Q: What unit cell has been measured for SiC (P63mc, ceramic, 6H, 773 K)?
A: a = 3.087 Å, c = 15.144 Å.

Task: give the experimental result for Mn3O4 (I41/amd, hausmannite).
Answer: unit cell a = 5.76 Å, c = 9.41 Å

Q: What unit cell has been measured for Al2SiO5 (sillimanite, 673 K)?
A: a = 7.493 Å, b = 7.704 Å, c = 5.787 Å.

Q: What unit cell has been measured for Fe3GaC0.5 (Pm-3m, L12, precipitate in Nb,C-doped Fe-Ga-Al alloy)?
A: a = 3.725 Å.

Task: give the experimental result for CaTiSiO5 (sphene, 298 K).
Answer: unit cell a = 7.07 Å, b = 8.72 Å, c = 6.56 Å

Task: give the experimental result for Na8Sn2(Ge2S6)2 (monoclinic).
Answer: unit cell a = 6.849 Å, b = 11.777 Å, c = 7.705 Å

Task: give the experimental result for KH2PO4 (tetragonal paraelectric, just above Curie temperature, 122 K).
Answer: unit cell a = 7.426 Å, c = 6.93 Å

Q: What unit cell has been measured for Ag0.926Cr0.926Sn1.074S4 (cubic)?
A: a = 10.437 Å.

Q: What unit cell has been measured for Ag3Al (bcc-type, more or less ordered)?
A: a = 3.24 Å.

Task: give the experimental result for TeCr2O6 (P42/mnm, trirutile).
Answer: unit cell a = 4.546 Å, c = 9.014 Å

Task: give the experimental result for K2SO4 (arcanite).
Answer: unit cell a = 5.77 Å, b = 10.07 Å, c = 7.48 Å

Task: give the experimental result for Y2.62La0.38Ga0.9Fe4.1O12 (Ia-3d, garnet).
Answer: unit cell a = 12.405 Å

Task: give the experimental result for Ca4GdO(BO3)3 (Yb-doped).
Answer: unit cell a = 8.095 Å, b = 16.018 Å, c = 3.558 Å

Q: What unit cell has been measured for CsSH (Pm-3m, B2 (CsCl type))?
A: a = 4.29 Å.

Task: give the experimental result for Na2Ca2Al6Si9O30(H2O)8 (mesolite).
Answer: unit cell a = 18.405 Å, b = 56.655 Å, c = 6.544 Å

Q: What unit cell has been measured for Nb3O7F (orthorhombic)?
A: a = 20.67 Å, b = 3.833 Å, c = 3.927 Å.